Experiments find that Si (above 750 C, for O) has a diffusion prefactor D0 of 0.23 cm²/s.
Experiment gives Th (polycrystal, β, for Ni) a diffusion prefactor D0 of 0.0004 cm²/s.
Experiment gives Si (low dopant concentration, below 1e18 cm-3, for Sb) a diffusion prefactor D0 of 0.214 cm²/s.
Experiment gives Zr (polycrystal, hcp, dilute limit, for H) a diffusion prefactor D0 of 0.01 cm²/s.
Experiment gives GaSb (for Cu, 743 to 923 K) a diffusion prefactor D0 of 0.0047 cm²/s.
Experiment gives Al0.99Ag0.01 (chemical interdiffusion coefficient, for Ag, 773 to 868 K) a diffusion prefactor D0 of 0.3 cm²/s.
Experiments find that Ge (electronically intrinsic, for As, 913 to 1193 K) has a diffusion prefactor D0 of 32 cm²/s.
Experiment gives Se (polycrystal, for In) a diffusion prefactor D0 of 5.2e-06 cm²/s.
Experiment gives BeO (for Be, 1763 to 1993 K) a diffusion prefactor D0 of 1.23e-06 cm²/s.
Experiment gives Cu0.988In0.012 (polycrystal, for Cu, 1005 to 1145 K) a diffusion prefactor D0 of 0.6 cm²/s.
Experiments find that SiO2 (amorphous, film, implanted, N2 ambient, As below 5e20 cm-3, for As) has a diffusion prefactor D0 of 67.25 cm²/s.
Experiments find that Fe (Fm-3m, γ, at 0.1 wt% C, steels with minor impurities, for C, 1023 to 1523 K) has a diffusion prefactor D0 of 0.072 cm²/s.
Experiments find that InAs (for Cu) has a diffusion prefactor D0 of 0.0036 cm²/s.
Experiments find that MgO (Fm-3m, rocksalt, undoped, for Mg) has a diffusion prefactor D0 of 0.053 cm²/s.
Experiments find that Al0.2529Ni0.7471 (polycrystal, for Ni, 1273 to 1623 K) has a diffusion prefactor D0 of 1 cm²/s.
Experiments find that Fe (γ, for Fe) has a diffusion prefactor D0 of 0.18 cm²/s.